Measured properties

## RhSb (MnP type)
Measured results
unit cell: a = 6.34 Å, b = 5.955 Å, c = 3.876 Å

## SiO2 (quartz)
Measured results
unit cell: a = 4.9 Å, c = 5.39 Å

## Tl (hexagonal)
Measured results
unit cell: a = 3.46 Å, c = 5.53 Å

## Fe(NH3)6(ClO4)2 (J1_1 (K2PtCl6 type))
Measured results
unit cell: a = 11.54 Å

## Mg3N2 (Ia-3, D5_3 (bixbyite type))
Measured results
unit cell: a = 9.94 Å

## Mn0.8Mg0.2Fe2O4 (ceramic)
Measured results
unit cell: a = 8.413 Å

## AgSbS2 (miargyrite)
Measured results
unit cell: a = 13.2 Å, b = 4.4 Å, c = 12.86 Å

## RhSi (P213, FeSi type)
Measured results
unit cell: a = 4.685 Å

## Pu0.9346Ga0.0654 (Fm-3m, delta)
Measured results
unit cell: a = 4.591 Å

## PbNbS3 (orthorhombic)
Measured results
unit cell: a = 23.162 Å

## Mn(NH4)2(PO3)4
Measured results
unit cell: a = 11.297 Å, b = 12.993 Å, c = 7.839 Å

## K3Mn2F7 (I4/mmm, Sr3Ti2O7 type)
Measured results
unit cell: a = 4.187 Å, c = 21.586 Å

## Cs (bcc, 173 K)
Measured results
unit cell: a = 6.079 Å

## Cu2CdSiS4 (orthorhombic)
Measured results
unit cell: c = 6.231 Å

## AgI (F-43m, miersite, zincblende)
Measured results
unit cell: a = 6.504 Å

## BaZnSnS4
Measured results
unit cell: a = 21.96 Å, b = 21.5 Å, c = 12.7 Å